Experimental results

## Pt ((111) face, approximate, small coverage, dissociative adsorption, for H2)
Experimental results
heat of adsorption: 10 kcal/mol

## Rh (film, evaporated film, initial heat, for O2, 298 K)
Experimental results
heat of adsorption: 120 kcal/mol

## C (powder, uncoated graphitized carbon, low coverage, for toluene, 373 to 423 K)
Experimental results
heat of adsorption: 11.6 kcal/mol

## Mo ((100) face, most strongly bound state, for CO, 298 K)
Experimental results
heat of adsorption: 86 kcal/mol

## C (graphite, graphitized carbon black, initial differential heat, approximate, for isobutanol)
Experimental results
heat of adsorption: 8.9 kcal/mol

## Ni (film, evaporated film, initial heat, for O2, 298 K)
Experimental results
heat of adsorption: 125 kcal/mol

## Fe (film, initial heat, low coverage, evaporated film, for O2)
Experimental results
heat of adsorption: 136 kcal/mol

## Ru ((101) face, most strongly bound state, for CO, 300 K)
Experimental results
heat of adsorption: 28.2 kcal/mol

## Ni ((111) face, bond energy per adsorbed atom, for H)
Experimental results
heat of adsorption: 63 kcal/mol

## Rh (per O atom relative to free atom, averaged, densest face, for O)
Experimental results
heat of adsorption: 88 kcal/mol

## C (graphite, graphitized carbon, near zero loading, for Xe)
Experimental results
heat of adsorption: 3.7 kcal/mol

## W ((100) face, for H2)
Experimental results
heat of adsorption: 33 kcal/mol

## Cu ((211) face, initial, zero coverage, for CO)
Experimental results
heat of adsorption: 14.5 kcal/mol

## Re ((001) face, low coverage, per adsorbed atom, for O)
Experimental results
heat of adsorption: 127 kcal/mol

## W (desorption energy, for Na)
Experimental results
heat of adsorption: 62.9 kcal/mol

## W ((100) face, desorption energy of most strongly bound state (beta3), for CO)
Experimental results
heat of adsorption: 75 kcal/mol

## Pt ((111) face, fcc, for NO)
Experimental results
heat of adsorption: 27 kcal/mol

## C (powder, graphite, isosteric, zero-coverage limit, graphitized carbon black, for CH4, 299.5 to 403 K)
Experimental results
heat of adsorption: 2.9 kcal/mol

## Ag (for Ar)
Experimental results
heat of adsorption: 3.5 kcal/mol

## Pt ((111) face, for H2)
Experimental results
heat of adsorption: 9.5 kcal/mol

## Ru ((0001) face, for CH4)
Experimental results
heat of adsorption: 4.3 kcal/mol

## C (powder, graphite, graphitized carbon black (Sterling MT), for n-C6H14)
Experimental results
heat of adsorption: 10.4 kcal/mol

## Pd (zero-coverage limit, film or filament, for H2, 298 K)
Experimental results
heat of adsorption: 27 kcal/mol

## TiO2 (P42/mnm, rutile, isosteric heat, extrapolated to zero coverage, for Ar)
Experimental results
heat of adsorption: 3.5 kcal/mol

## Fe ((110) face, dissociative, constant up to half monolayer, for H2)
Experimental results
heat of adsorption: 25.5 kcal/mol

## W (film, initial heat, approximate value, for CO)
Experimental results
heat of adsorption: 125 kcal/mol

## W (dissociative adsorption, per molecule, for O2)
Experimental results
heat of adsorption: 192 kcal/mol

## Cu (for CO)
Experimental results
heat of adsorption: 15 kcal/mol

## Cu (powder, initial heat, metal powder, for O2)
Experimental results
heat of adsorption: 120 kcal/mol

## Co (initial heat of adsorption, for CO)
Experimental results
heat of adsorption: 48 kcal/mol

## Au (film, initial heat, evaporated film, for CO)
Experimental results
heat of adsorption: 9 kcal/mol

## C (graphite, graphitized carbon, near zero loading, for Ne)
Experimental results
heat of adsorption: 0.74 kcal/mol